Laboratory data

When CeO2 (film, evaporated film) is measured, the refractive index is 2.1.